OsV3 has no band gap: it is a metal. OsP2 exhibits a band gap of 1.2 eV.